Laboratory data

As measured, Er2Co13Fe4 (P63/mmc, Th2Ni17 type) is found to have a Curie temperature of 1190 K.
YNd2Fe5O12 was studied experimentally, and its Curie temperature equals 557 K.
Fe91Zr7B2 (amorphous) was studied experimentally, and its Curie temperature equals 230 K.
Fe16N2 (I4/mmm, film, α'') was studied experimentally, and its Curie temperature equals 813 K.
YFe10Cr2 (I4/mmm, ThMn12 type) was studied experimentally, and its Curie temperature equals 515 K.
Ni0.92Ge0.08 was studied experimentally, and its Curie temperature equals 348 K.
As measured, Ni0.97W0.03 is found to have a Curie temperature of 400 K.
Pr2Co7Fe10 was studied experimentally, and its Curie temperature equals 961 K.
GdCo12B6 (polycrystal, SrNi12B6 type) was studied experimentally, and its Curie temperature equals 161 K.
As measured, Tb3Fe5O12 (Ia-3d, garnet) is found to have a Curie temperature of 563 K.
As measured, Tb0.3Dy0.7(Co0.2Fe0.8)2 is found to have a Curie temperature of 707 K.
ErRh4B4 was studied experimentally, and its Curie temperature equals 1.2 K.
GdCo3H4.6 (γ hydride) was studied experimentally, and its Curie temperature equals 28 K.
As measured, Nd3Co10Ni3B2 is found to have a Curie temperature of 520 K.
As measured, SmOs2Zn20 (Fd-3m, powder, CeCr2Al20 type, approximate) is found to have a Curie temperature of 3 K.
As measured, Sn0.926Mn0.074Te (3.3e+20 carriers per cm³) is found to have a Curie temperature of 9.2 K.
Mn2.4Ga (tetragonal, high-temperature magnetic transition) was studied experimentally, and its Curie temperature equals 777 K.
As measured, La0.42Nd0.08Ca0.5MnO3 (polycrystal) is found to have a Curie temperature of 218 K.
As measured, GdZn0.85In0.15 is found to have a Curie temperature of 224 K.
As measured, CuRh1.9Cr0.1Se4 (approximate) is found to have a Curie temperature of 5 K.
BaCoFe17O27 (W-type hexaferrite) was studied experimentally, and its Curie temperature equals 703 K.
As measured, La0.813K0.160Mn0.987O3 is found to have a Curie temperature of 338 K.
NdRh3B2 (given only as magnetic ordering temperature) was studied experimentally, and its Curie temperature equals 10.5 K.
Ce3Al11 (La3Al11 type, ferromagnetic only between 3.2 and 6.2 K) was studied experimentally, and its Curie temperature equals 6.2 K.
CsFeF3 (hexagonal, ferrimagnetic ordering) was studied experimentally, and its Curie temperature equals 62 K.
As measured, Mg0.5Mn2.5O4 (spinel) is found to have a Curie temperature of 20 K.
Yb2Fe17 (P63/mmc, Th2Ni17 type) was studied experimentally, and its Curie temperature equals 275 K.
EuO (film) was studied experimentally, and its Curie temperature equals 69.5 K.
Pr0.65Sr0.33Ca0.02MnO3 (Pnma, polycrystal, orthorhombic perovskite) was studied experimentally, and its Curie temperature equals 273 K.
MnSi (P213, film, B20, helimagnetic ordering, tensile-strained film) was studied experimentally, and its Curie temperature equals 41 K.
As measured, Mn1.00Fe0.82Co0.13P0.51Si0.45B0.04 (on heating, in 1 T, first-order transition) is found to have a Curie temperature of 272 K.
Yb2V2O7 (Fd-3m, pyrochlore) was studied experimentally, and its Curie temperature equals 70 K.